Laboratory data

Q: What optical gap has been measured for WO3 (4% La-doped photocatalyst)?
A: 2.5 eV.

Task: give the experimental result for YTiO3 (Pnma, distorted perovskite, GdFeO3-type, approximate, Mott-Hubbard insulator).
Answer: optical gap 1.0 eV

Task: give the experimental result for Te (approximate, 298 K).
Answer: optical gap 0.3 eV

Task: give the experimental result for CdS (film, direct Tauc plot, mixed cubic and hexagonal, in HgS/CdS bilayer, optical transmission).
Answer: optical gap 2.5 eV

Q: What optical gap has been measured for TiO2 (film, 1.5e+21 carriers per cm³, Nb-doped, degenerate n-type)?
A: 3.3 eV.

Q: What optical gap has been measured for PtS2.06 (indirect, 300 K)?
A: 0.9 eV.

Task: give the experimental result for CdTe0.95S0.05 (film).
Answer: optical gap 1.5 eV

Task: give the experimental result for CuSbSe2.
Answer: optical gap 1.1 eV

Task: give the experimental result for CdS (Pt-loaded photocatalyst).
Answer: optical gap 2.3 eV

Task: give the experimental result for Y2Mo3O12 (film, magnetron sputtered).
Answer: optical gap 4.6 eV

Q: What optical gap has been measured for CuInSe2 (film, direct)?
A: 1.0 eV.

Q: What optical gap has been measured for Sb2Te3 (optical)?
A: 0.2 eV.

Q: What optical gap has been measured for ZnO (film, Sc-doped (2% Sc2O3 target), sputtered at room temperature, optical transmittance)?
A: 3.0 eV.

Q: What optical gap has been measured for ZnO (film, doped with 1 at.% Al, sputtered at 500 C, optical absorption)?
A: 3.3 eV.

Task: give the experimental result for GaAs (direct, p-type, approximate, optical absorption extrapolation, 298 K).
Answer: optical gap 1.4 eV

Task: give the experimental result for Ga2O3 (C2/m, β, (100) cleavage plane, Verneuil-grown, optical absorption, 298 K).
Answer: optical gap 4.6 eV

Task: give the experimental result for EuS (absorption threshold, optical absorption, 298 K).
Answer: optical gap 1.6 eV

Task: give the experimental result for WO3 (film, CVD film annealed at 500 C, crystallized, porous, spectroscopic ellipsometry).
Answer: optical gap 3.0 eV

Q: What optical gap has been measured for ZnSe (F-43m, film, zincblende, 150 nm thick, nanocrystalline, chemical bath deposited, optical absorption)?
A: 3.2 eV.

Q: What optical gap has been measured for WS2 (monolayer, trigonal prismatic)?
A: 1.9 eV.

Q: What optical gap has been measured for ZnO (film, Al-doped, spin-coated, 3 layers, rapid thermal annealed, optical absorbance edge)?
A: 3.2 eV.

Task: give the experimental result for ZnO (film, sputtered, O2 flow 7 sccm, annealed 500 C, Tauc plot).
Answer: optical gap 3.3 eV

Task: give the experimental result for Lu2SiO5 (C2/c, monoclinic C2/c, Ce-doped, (31-1) plate, linear extrapolation of absorption edge, optical transmission, 298 K).
Answer: optical gap 6.2 eV

Q: What optical gap has been measured for Ga2O3 (β, polarised absorption edge, E parallel to c, along c)?
A: 4.6 eV.

Task: give the experimental result for BN (F-43m, cubic, luminescence excitation spectroscopy).
Answer: optical gap 6.4 eV

Q: What optical gap has been measured for Hg0.77Cd0.23Te (film, 4e+18 carriers per cm³, n-type, In-doped, Burstein-Moss shifted, infrared transmission)?
A: 0.4 eV.

Q: What optical gap has been measured for WO3 (film, monoclinic, nanorod array film on FTO, approximate value, UV-vis absorption)?
A: 2.8 eV.

Q: What optical gap has been measured for GaP (from absorption threshold wavelength, 300 K)?
A: 2.2 eV.

Q: What optical gap has been measured for Ca0.333Na0.667V2O4 (polycrystal, calcium ferrite type, insulating state below metal-insulator transition, absorption edge, optical conductivity, 8 K)?
A: 0.1 eV.

Q: What optical gap has been measured for C (amorphous, film, a-C, sputtered at 20 W, reflectance and transmittance)?
A: 0.6 eV.

Task: give the experimental result for Ti0.95Mn0.05O2 (I41/amd, film, anatase, nominal composition, UV-visible transmission).
Answer: optical gap 3.3 eV

Q: What optical gap has been measured for BN (amorphous, film, direct allowed fit, (alpha h nu)^2 plot; near-stoichiometric CVD film, optical absorption edge extrapolation)?
A: 5.9 eV.